Q: What piezoelectric coefficient d33 has been measured for Bi0.455Na0.465K0.01Ba0.07Ti0.98Nb0.02O3 (ceramic, textured, Bi0.5Na0.5TiO3 template)?
A: 29 pC/N.

Q: What piezoelectric coefficient d33 has been measured for Bi2ZnB2O7 (orthorhombic, 298 K)?
A: 1.1 pC/N.